Laboratory data

composition	superconducting temperature (experimental) [K]
Pd3P (Pnma, Fe3C type, oP16)	0.75
Bi2Sr2Ca2Cu3O10 (Bi-2223, approximate, in Ag-sheathed tape)	110
AuGa (B31)	1.2
Sb2Tl7 (cubic)	5.2